Values from experiment

Si (intrinsic doping conditions, for Sb) by measurement -> activation energy of diffusion 3.65 eV
GaAs (fast component, for Cr, 1023 to 1273 K) by measurement -> activation energy of diffusion 0.83 eV
Ag (Fm-3m, fcc, for Ag) by measurement -> activation energy of diffusion 1.76 eV
Ti (β, for C, 1573 to 1873 K) by measurement -> activation energy of diffusion 0.98003 eV
Ag (fcc, self-diffusion, for Ag) by measurement -> activation energy of diffusion 1.9 eV
GaAs (vacancy-assisted, for Cr, 1073 K) by measurement -> activation energy of diffusion 3.4 eV
InSb (for Zn) by measurement -> activation energy of diffusion 2.3 eV
ZnS (P63mc, wurtzite, for Zn, 1303 to 1348 K) by measurement -> activation energy of diffusion 6.51 eV
Si (low impurity concentration, for B, along [111]) by measurement -> activation energy of diffusion 3.51 eV
Si (intrinsic, single-negative-vacancy component, for As) by measurement -> activation energy of diffusion 4.1 eV
Si (Fd-3m, diamond, lattice self-diffusion, for Si) by measurement -> activation energy of diffusion 5.02 eV
AlSb (for Al) by measurement -> activation energy of diffusion 1.8 eV
Ge (for Fe, 1048 to 1203 K) by measurement -> activation energy of diffusion 1.1 eV
Si (neutral-vacancy term, intrinsic, for B) by measurement -> activation energy of diffusion 3.46 eV
Fe2O3 (R-3c, α, hematite, corundum, fixed oxygen pressure, for O, 1173 to 1523 K) by measurement -> activation energy of diffusion 3.39 eV
Ta2C (for C, 2373 to 2923 K) by measurement -> activation energy of diffusion 4.9869 eV